Experiments find that Cs2NaTmCl6 (for Tm, 42 to 65 K) has an effective paramagnetic moment of 7.94 μB.

Experiment gives K2Cu(SO4)2(H2O)6 (for Cu, 80 K) an effective paramagnetic moment of 1.91 μB.